Measured properties

When Si (with Pt) is measured, the Schottky barrier for holes is 0.23 eV. Researchers measured AlSb (with Au) and found that its Schottky barrier for holes is 0.54 eV. When Si ((100) face, p-type, (100) silicide, 6-fold coordinated interface, with NiSi2) is measured, the Schottky barrier for holes is 0.73 eV. Researchers measured C (Fd-3m, (001) face, diamond, vacuum annealed up to 1200 C, with Pt) and found that its Schottky barrier for holes is 0.2 eV. Researchers measured GaAs (p-type, with Au, 300 K) and found that its Schottky barrier for holes is 0.45 eV. When GaAs (p-type, with Pb) is measured, the Schottky barrier for holes is 0.52 eV. When GaP (interface Fermi level above valence-band maximum, with Au) is measured, the Schottky barrier for holes is 0.94 eV. Researchers measured Si (p-type, with CoSi2) and found that its Schottky barrier for holes is 0.46 eV. When Si (p-type, with W) is measured, the Schottky barrier for holes is 0.45 eV. Researchers measured SiC (P63mc, 6H, p-type, annealed at 500-900 C, with CoSi2) and found that its Schottky barrier for holes is 1.41 eV. Researchers measured Si (p-type, with Al) and found that its Schottky barrier for holes is 0.5 eV. Researchers measured Ge (interface Fermi level relative to valence band maximum, with Al) and found that its Schottky barrier for holes is 0.18 eV.